Reported measurements

compound, source, unit cell
"C18.5TlCl3.2 (stage 2 graphite intercalation compound, c-axis identity period (layer repeat))", lab-measured, c = 13.12 Å
"Fe3S4 (Fd-3m, spinel)", lab-measured, a = 9.88 Å
"PbNb2O6 (orthorhombic, true cell, setting Bb21m)", lab-measured, "a = 35.293 Å, b = 17.943 Å, c = 7.747 Å"
"AgNbF6 (tetragonal, KNbF6 type)", lab-measured, "a = 4.968 Å, c = 9.551 Å"